Measured properties

| composition | band gap [eV], lab-measured |
|---|---|
| ZnBaOS (orthorhombic) | 3.9 |
| GaAs0.6P0.4 (direct) | 1.89 |